Experimental results

Ta (residual resistivity subtracted, 80 K) by measurement -> resistivity 2.5 μΩ cm
Al (purity above 99.5%, 293 K) by measurement -> resistivity 2.6548 μΩ cm
Mn (ideal, residual resistivity subtracted, 80 K) by measurement -> resistivity 121 μΩ cm
W2B5 (hexagonal) by measurement -> resistivity 18 μΩ cm
TaC (Fm-3m, ceramic, NaCl type) by measurement -> resistivity 42.1 μΩ cm
(Cr0.2Mn0.2Fe0.2Co0.2Mo0.2)B by measurement -> resistivity 204 μΩ cm
Cu3Sn (ε, 298 K) by measurement -> resistivity 8.93 μΩ cm
Ni (wrought) by measurement -> resistivity 7 μΩ cm
Ba (Im-3m, bcc, extra high purity) by measurement -> resistivity 30 μΩ cm
Cu0.890Al0.110 (5 wt% Al, 350 K) by measurement -> resistivity 10.2 μΩ cm
Co (273 K) by measurement -> resistivity 6.35 μΩ cm
Co (273 K) by measurement -> resistivity 5.57 μΩ cm
Zn (given as conductivity, 298 K) by measurement -> resistivity 5.88 μΩ cm
NiSi2 (approximate value) by measurement -> resistivity 50 μΩ cm
Cu50Ti50 (amorphous, metallic glass) by measurement -> resistivity 204 μΩ cm
Ru (residual resistivity subtracted, 295 K) by measurement -> resistivity 7.4 μΩ cm
Ag0.397Pd0.603 (composition converted from weight percent) by measurement -> resistivity 43 μΩ cm
K (conductivity, 291 K) by measurement -> resistivity 6.71 μΩ cm
W (3000 K) by measurement -> resistivity 92.04 μΩ cm
TiB2 (16.5 and 90 deg to growth axis, 298 K) by measurement -> resistivity 6.7 μΩ cm
Tl (P63/mmc, hcp, at 20-25 C, 298 K) by measurement -> resistivity 15 μΩ cm
Na by measurement -> resistivity 4.17 μΩ cm
Ta0.605W0.395 (300 K) by measurement -> resistivity 21 μΩ cm
NiTi (austenite) by measurement -> resistivity 82 μΩ cm